Laboratory data

composition, source, density [g/cm³]
"MoO3 (Pnma, orthorhombic layer structure, Pbnm, 298 K)", measured, 4.709
"B (R-3m, α, rhombohedral, prepared at 800 to 1100 °C)", measured, 2.46
Ti2AlC (polycrystal), measured, 4.1
Sr, measured, 2.615
Mn(NH4)2(SO4)2(H2O)6 (Tutton salt), measured, 1.83
"CdAl2S4 (tetragonal, calculated from X-ray lattice parameters)", measured, 3.062
"Mn2TeO6 (P42/mnm, powder, trirutile, 293 K)", measured, 5.69
"SiO2 (amorphous, film, grown by dry oxidation, 300 K)", measured, 2.27
"Hg (R-3m, powder, α, rhombohedral, calculated from lattice constants, 123 K)", measured, 14.3
"Gd3Ga5O12 (Ia-3d, garnet, given as specific gravity)", measured, 7.02
"K3Ga3Ge7Se20 (monoclinic, from X-ray cell, 153 K)", measured, 4.191
"Pb13CuSb7S24 (Pmn21, meneghinite, calculated from X-ray cell)", measured, 6.47
Cu2Se (cubic C1), measured, 6.84
"UO4(H2O)4 (studtite, calculated from X-ray cell)", measured, 3.64
"Ba3BP3O12 (orthorhombic, calculated from X-ray cell)", measured, 4.17
"PbCrO4 (crocoite, monoclinic)", measured, 6